Reported measurements

Experiments find that HoAu3 (Pmmn, polycrystal, TiCu3 type, Curie-Weiss fit 200-300 K, for Ho, 200 to 300 K) has an effective paramagnetic moment of 10.09 μB. Experiments find that Pr (polycrystal, Curie-Weiss fit above about 100 K, for Pr) has an effective paramagnetic moment of 3.56 μB. Experiment gives Cr3Se4 (for Cr) an effective paramagnetic moment of 4.6 μB. Experiment gives DyRh4B4 (high-temperature Curie-Weiss fit, for Dy) an effective paramagnetic moment of 10.55 μB. Experiments find that Yb2O3 (for Yb) has an effective paramagnetic moment of 4.6 μB. Experiments find that Tm2(SO4)3(H2O)8 (from room-temperature susceptibility, Curie law without Weiss constant, for Tm, 298 K) has an effective paramagnetic moment of 7.2 μB. Experiments find that (Pd0.975Ag0.025)0.99Fe0.01 (includes host polarization and superparamagnetic clustering, for Fe) has an effective paramagnetic moment of 12 μB. Experiment gives Yb14MnBi11 (I41/acd, powder, Ca14AlSb11 type, for Mn) an effective paramagnetic moment of 4.9 μB. Experiment gives PuF3 (from 1/chi versus T, 20 to 100 K, for Pu) an effective paramagnetic moment of 1.15 μB. Experiments find that DyAlO3 (powder, Curie-Weiss fit, for Dy, 310 to 603 K) has an effective paramagnetic moment of 10.76 μB. Experiment gives GdAl2 (for Gd, 171 to 385 K) an effective paramagnetic moment of 7.88 μB. Experiments find that Cs2CoF6 (Cs2SiF6 type, temperature-dependent moment, at 90 K, for Co, 90 K) has an effective paramagnetic moment of 2.46 μB. Experiment gives MnF3 (C2/c, monoclinic, for Mn) an effective paramagnetic moment of 5 μB. Experiment gives NiCl2 (hexagonal, for Ni) an effective paramagnetic moment of 3.32 μB. Experiments find that K2NiO3 (for Ni) has an effective paramagnetic moment of 2 μB. Experiments find that FeClMoO4 (powder, tetragonal layered, room-temperature value, reduced by strong intralayer exchange, for Fe, 298 K) has an effective paramagnetic moment of 4.9 μB. Experiment gives XePtF11 (for Pt, 80 to 290 K) an effective paramagnetic moment of 1.97 μB. Experiments find that Nd2O3 (from room-temperature susceptibility, Curie law without Weiss constant, for Nd, 298 K) has an effective paramagnetic moment of 3.43 μB. Experiment gives VF2 (rutile, value at the stated temperature, for V, 300 K) an effective paramagnetic moment of 3.36 μB. Experiments find that CePtSi2 (Cmcm, CeNiSi2 type, for Ce) has an effective paramagnetic moment of 2.56 μB. Experiment gives Ce3S4 (for Ce) an effective paramagnetic moment of 2.56 μB. Experiments find that Ce (for Ce) has an effective paramagnetic moment of 2.3 μB. Experiment gives Ni0.0555Mg0.9445O (powder, rock-salt, high-surface-area powder outgassed at 800 C, temperature-independent term subtracted, for Ni, 77 to 373 K) an effective paramagnetic moment of 3.41 μB. Experiments find that MnY4S7 (C2/m, monoclinic, Y5S7 type, for Mn) has an effective paramagnetic moment of 5.7 μB. Experiments find that CuCl2(H2O)2 (for Cu, 300 K) has an effective paramagnetic moment of 1.87 μB. Experiment gives CoF2 (for Co) an effective paramagnetic moment of 4.81 μB. Experiments find that KMn0.74Ni0.26F3 (average over Mn and Ni) has an effective paramagnetic moment of 5.4 μB. Experiments find that K2RuCl6 (for Ru, 300 K) has an effective paramagnetic moment of 2.9 μB. Experiment gives HoGa2 (P6/mmm, AlB2 type, for Ho) an effective paramagnetic moment of 11.03 μB. Experiments find that Cs2CoCl4 (for Co, along principal magnetic axis 3, 83.8 K) has an effective paramagnetic moment of 4.29 μB. Experiment gives Sr2CoSbO6 (ordered double perovskite, for Co) an effective paramagnetic moment of 3.38 μB. Experiments find that SmCo2Ge2 (I4/mmm, for Sm) has an effective paramagnetic moment of 1.12 μB.